As measured, Ta (for O) is found to have a heat of adsorption of 179 kcal/mol.

As measured, Re (polycrystal, most strongly bound state (beta3), for CO, 298 K) is found to have a heat of adsorption of 62.3 kcal/mol.

Ni ((100) face, zero-coverage limit, for CO) was studied experimentally, and its heat of adsorption equals 30 kcal/mol.

As measured, Pd ((110) face, for CO) is found to have a heat of adsorption of 40 kcal/mol.

As measured, Ni ((100) face, for CO) is found to have a heat of adsorption of 26.1 kcal/mol.

As measured, C (powder, graphite, isosteric, zero-coverage limit, graphitized carbon black, for CCl3F, 372 to 463 K) is found to have a heat of adsorption of 7.86 kcal/mol.

As measured, Rh (gas phase, for H2) is found to have a heat of adsorption of 28 kcal/mol.

As measured, Cr2O3 (initial heat, irreversible chemisorption, for H2, 298 K) is found to have a heat of adsorption of 72 kcal/mol.

Cr2O3 (initial heat, reduced surface, for H2, 298 K) was studied experimentally, and its heat of adsorption equals 36 kcal/mol.

As measured, Cr (film, initial heat, low coverage, evaporated film, for O2) is found to have a heat of adsorption of 174 kcal/mol.